Measurements on Al2SiO5 (at 589 nm, sillimanite, anisotropic crystal) yield a refractive index of 1.66.
Measurements on CdSe (film, at 8000 nm) yield a refractive index of 2.4.
By experiment, one obtains for CaMgSi2O6 (at 589 nm, diopside, natural gem, least principal value) a refractive index of 1.68.
Measurements on Te (at 10600 nm, class 32, in the basal plane) yield a refractive index of 4.8.
By experiment, one obtains for CaY2(CO3)4(H2O)6 (at 589 nm, kimuraite, natural mineral, about a fifth of Y replaced by lanthanides, least principal value) a refractive index of 1.584.
Measurements on Sm(NO3)3(H2O)6 (at 589 nm, greatest principal value) yield a refractive index of 1.562.
By experiment, one obtains for La0.64Ce1.02Pr0.09Nd0.25(CO3)3(H2O)4 (P21212, at 589 nm, calkinsite, natural mineral, middle principal value) a refractive index of 1.657.
By experiment, one obtains for Pb5Ge3O11 (at 589 nm, greatest principal value) a refractive index of 2.1662.
By experiment, one obtains for Al2O3 (R-3c, sapphire, synthetic) a refractive index of 1.77.
By experiment, one obtains for GaAs0.75P0.25 (polycrystal, at 1030 nm, Se- or Te-doped, n~1e18 cm-3, 87 K) a refractive index of 3.31.
Measurements on Y3Al5O12 (at 1064 nm, about 1% Nd-doped; laser wavelength) yield a refractive index of 1.82.
Measurements on Na2Al24O37 (at 589 nm, β-alumina, approximate composition, along c) yield a refractive index of 1.64.
By experiment, one obtains for (CdSO4)3(H2O)8 (at 589 nm, monoclinic, single value given for biaxial crystal) a refractive index of 1.565.
By experiment, one obtains for KFe(SO4)2 (at 589 nm, middle principal value) a refractive index of 1.684.
By experiment, one obtains for CdS (at 515 nm, hexagonal (6mm), in the basal plane) a refractive index of 2.743.
By experiment, one obtains for Al2Si2O5(OH)4 (at 589 nm, kaolinite, single listed index) a refractive index of 1.565.
By experiment, one obtains for Ca1.96Al1.82Mn1.23Si2.99O12(OH) (at 589 nm, epidote, synthetic, least principal value) a refractive index of 1.746.
By experiment, one obtains for (NH4)2Co(SO4)2(H2O)6 (at 589 nm, greatest principal value) a refractive index of 1.5024.
By experiment, one obtains for Mn13Al4Sb2Si2O28 (C2/m, at 589 nm, katoptrite, least principal value) a refractive index of 1.92.
By experiment, one obtains for Cs3Ag2Ba(SCN)7 (at 589 nm, in the basal plane) a refractive index of 1.7761.
Measurements on Pb3(CO3)2(OH)2 (pigment) yield a refractive index of 2.01.
By experiment, one obtains for Fe2O3 (R-3c, at 589 nm, hematite, along c) a refractive index of 2.87.
By experiment, one obtains for ZnSiN2 (film, at 676.4 nm, TM guided mode, assumed to be n_y, in the basal plane) a refractive index of 2.18.
Measurements on MgCO3 (R-3c, at 589 nm, magnesite, least principal value) yield a refractive index of 1.515.